Experimental results

WO3 (film, monoclinic, 4f5/2, nanoneedle film, annealed, for W) by measurement -> core-level binding energy 37.84 eV
(Ta2O5)0.85(TiO2)0.15 (film, 2p3/2, for Ti) by measurement -> core-level binding energy 458.7 eV